Experimental results

Experiments find that Ag (100 K) has a thermal conductivity of 445 W/(m K).
Experiments find that Al (>99% purity, 273 to 373 K) has a thermal conductivity of 222 W/(m K).
Experiment gives Bi (273 K) a thermal conductivity of 8.351 W/(m K).
Experiments find that Al has a thermal conductivity of 238.46 W/(m K).
Experiments find that Ta2O5 (film, cross-plane, 0.5-2.0 um sputtered film on silicon) has a thermal conductivity of 0.12 W/(m K).
Experiments find that Co (173 K) has a thermal conductivity of 132.1 W/(m K).
Experiment gives Sn (β) a thermal conductivity of 64.9 W/(m K).
Experiments find that Sb2Te3 (directionally averaged literature value) has a thermal conductivity of 3.08 W/(m K).